Values from experiment

[lab-measured] Ta2O5 (amorphous, film, ALD film on soda-lime glass): nanoindentation hardness = 6.7 GPa
[lab-measured] YBa2Cu3O7 (orthorhombic, 10 mN load, Bridgman textured, oxygen content 7-x): nanoindentation hardness = 11 GPa